Reported measurements

composition, source, refractive index
"CaCO3 (R-3c, at 404.7 nm, calcite, along c, 291 K)", experimental, 1.4969
"CaAl2Si2O8 (at 589 nm, anorthite, average over directions)", experimental, 1.583
RbI (at 10000 nm), experimental, 1.608
"H2O (at 5500 nm, ice, 180 K)", experimental, 1.22
"BaTiO3 (at 589 nm, tetragonal, in the basal plane)", experimental, 2.428
"TiO2 (P42/mnm, at 1000 nm, rutile, along c)", experimental, 2.7
"ZnS (at 589.3 nm, birefringent (uniaxial) form, along c)", experimental, 2.378
"CdS (at 10600 nm, hexagonal (6mm), along c)", experimental, 2.239
"SiC (at 467 nm, β)", experimental, 2.7104
"LiMnPO4 (at 589 nm, lithiophilite, greatest principal value)", experimental, 1.673
Si (at 50000 nm), experimental, 3.4197
"Al4(OH)10SO4(H2O)10 (at 589 nm, least principal value)", experimental, 1.463
"Ca5(PO4)3F (at 589 nm, fluorapatite, birefringent, single value)", experimental, 1.64
ZnS (at 4300 nm), experimental, 2.26
Ba2NaNb5O15 (greatest principal value), experimental, 2.326
"MgCO3 (R-3c, at 589 nm, magnesite, in the basal plane)", experimental, 1.717
NaCl (near infrared transmission peak), experimental, 1.52
"Na2Mn(SO4)2(H2O)2 (P21/c, at 589 nm, middle principal value)", experimental, 1.545
"CaCO3 (R-3c, at 800 nm, calcite, along c)", experimental, 1.4821
"Na4Zn2Si7O18(H2O)5 (Fdd2, at 589 nm, gaultite, middle principal value)", experimental, 1.521
"Y2O3 (at 500 nm, bulk reference value)", experimental, 1.97
"SiO2 (amorphous, at 65.26 nm, glass)", experimental, 0.902
Sb (at 431 nm), experimental, 1.16
"Ca5(PO4)3F (at 589 nm, apatite, mineral)", experimental, 1.63
"Mg3Si2O5(OH)4 (at 589 nm, antigorite, mean index)", experimental, 1.57
"Al2O3 (R-3c, at 10000 nm, sapphire, along c)", experimental, 0.96
"Ca3Ge(SO4)2(OH)6(H2O)3 (P-62c, at 589 nm, schaurteite, along c)", experimental, 1.581
"(NH4)4UF8 (at 589 nm, middle principal value)", experimental, 1.459
"CaMnSi2O6 (at 589 nm, johannsenite, least principal value)", experimental, 1.7
"Fe(UO2)2(AsO4)2(H2O)12 (at 589 nm, kahlerite, along c)", experimental, 1.632
"Sr0.61Ba0.39Nb2O6 (at 514 nm, in the basal plane, 298 K)", experimental, 2.37
"Ca4B10O19(H2O)7 (at 589 nm, priceite, least principal value)", experimental, 1.573